Reported measurements

TaSi2 (293 to 1273 K) | experimental | linear thermal expansion coefficient 8.9 10⁻⁶/K
Zn (slope at 0 C from quadratic length fit, 273 K) | experimental | linear thermal expansion coefficient 35.4 10⁻⁶/K